ThC (fcc) | experimental | unit cell a = 5.34 Å
Pu (γ, orthorhombic, 509 K) | experimental | unit cell a = 3.16 Å, b = 5.77 Å, c = 10.16 Å